## CaWO4 (I41/a, scheelite, mean distance in tetrahedron, for W-O)
Experimental results
bond length: 1.786 Å

## In2Mo15Se19 (R-3c, shortest Mo-Se distance, for Mo-Se)
Experimental results
bond length: 2.533 Å

## SrTe (Fm-3m, rock-salt, for Sr-Te)
Experimental results
bond length: 3.32 Å

## Mg2SiO4 (Pnma, forsterite, mean of 6 in Mg(1) octahedron, for Mg-O)
Experimental results
bond length: 2.1 Å

## FeF2 (P42/mnm, rutile, four equatorial bonds of octahedron, for Fe-F)
Experimental results
bond length: 2.118 Å

## Pa (tetragonal, for Pa-Pa)
Experimental results
bond length: 3.212 Å

## YBa2Cu3O6 (P4/mmm, tetragonal, Ba-O(1) bond, for Ba-O)
Experimental results
bond length: 2.773 Å

## NaAl(SO4)2(H2O)12 (alum, water H2O(1), second H, riding-motion corrected, for O-H)
Experimental results
bond length: 1.017 Å